Reported measurements

In the laboratory, Ir ((111) face, fcc, initial heat, low coverage, for CO) shows a heat of adsorption of 30 kcal/mol.
In the laboratory, Cu (powder, initial heat, powder from nitrate, for O2) shows a heat of adsorption of 76 kcal/mol.
In the laboratory, Pt (for O2) shows a heat of adsorption of 70 kcal/mol.
In the laboratory, Ti (film, initial value, falls with coverage, for O2, 298 K) shows a heat of adsorption of 236 kcal/mol.
In the laboratory, Ru ((0001) face, M-H bond energy, relative to free H atoms, derived from H2 desorption energy, for H) shows a heat of adsorption of 66 kcal/mol.
According to lab measurements, NiO (outgassed surface, for O2) has a heat of adsorption of 43 kcal/mol.
In the laboratory, Pt ((111) face, β2 state, for H2, 150 K) shows a heat of adsorption of 9.5 kcal/mol.
In the laboratory, ZnO (chemisorption, for H2O, 273 to 293 K) shows a heat of adsorption of 13.5 kcal/mol.
In the laboratory, Mn (film, initial heat, low coverage, evaporated film, for CO2) shows a heat of adsorption of 63 kcal/mol.
In the laboratory, Ti (film, initial heat, for CO2, 298 K) shows a heat of adsorption of 187 kcal/mol.
According to lab measurements, W (polycrystal, desorption activation energy, clean surface, nonactivated adsorption, for Ag) has a heat of adsorption of 67 kcal/mol.
According to lab measurements, BN (powder, hexagonal, converted to 0 K, heterogeneous surface, for C7H16) has a heat of adsorption of 13.7 kcal/mol.
According to lab measurements, W (chemisorption, for H2) has a heat of adsorption of 46 kcal/mol.
According to lab measurements, C (powder, graphite, graphitized carbon black, isosteric heat, for trans-hex-2-ene) has a heat of adsorption of 10 kcal/mol.
In the laboratory, W (chemisorption, for O2) shows a heat of adsorption of 194 kcal/mol.
In the laboratory, Co ((0001) face, for CO) shows a heat of adsorption of 25 kcal/mol.